Q: What unit cell has been measured for SiC (P63mc, 4H, 108 K)?
A: a = 3.08 Å, c = 10.09 Å.

Q: What unit cell has been measured for O2 (α, 15 K)?
A: a = 5.4 Å, b = 3.43 Å, c = 5.09 Å.

Task: give the experimental result for CaAl3(PO4)(SO4)(OH)6 (woodhouseite, rhombohedral).
Answer: unit cell a = 6.96 Å, c = 16.27 Å

Q: What unit cell has been measured for LiSi2N3 (wurtzite-related)?
A: a = 9.19 Å, b = 5.3 Å, c = 4.78 Å.

Q: What unit cell has been measured for IrSbS (pyrite type, ordered, 298 K)?
A: a = 6.04 Å.

Task: give the experimental result for CsI (Pm-3m, CsCl type (B2), 298 K).
Answer: unit cell a = 4.56 Å

Task: give the experimental result for Li2O (cF12).
Answer: unit cell a = 4.63 Å

Q: What unit cell has been measured for PbSb2S4 (orthorhombic)?
A: a = 6.38 Å, b = 3.82 Å, c = 14.56 Å.

Task: give the experimental result for Cu1.95Te (hexagonal, approximate composition, tellurium-rich).
Answer: unit cell a = 4.19 Å, c = 7.24 Å

Q: What unit cell has been measured for CeSn3 (powder, 293 K)?
A: a = 4.72 Å.

Q: What unit cell has been measured for Gd2Co7B3 (P6/mmm, 298 K)?
A: a = 5.08 Å.

Task: give the experimental result for Ti6S (hexagonal).
Answer: unit cell a = 2.97 Å, c = 14.5 Å

Task: give the experimental result for Cu2CoGeSe4 (orthorhombic).
Answer: unit cell a = 5.6 Å

Q: What unit cell has been measured for Mn3O4 (cubic spinel (β), 1543 K)?
A: a = 8.68 Å.

Task: give the experimental result for La (cF4).
Answer: unit cell a = 5.31 Å

Q: What unit cell has been measured for Ga2Y3 (I4/mcm, Ga2Gd3 type)?
A: a = 11.62 Å, c = 14.86 Å.